Laboratory data

compound & method & effective paramagnetic moment [μB] \\
\hline
MnS2 (Pa-3, hauerite (pyrite type), fit above 300 K, for Mn) & experiment & 6.3 \\
YbAlO3 (powder, Curie-Weiss fit below 700 K, for Yb) & experiment & 4.69 \\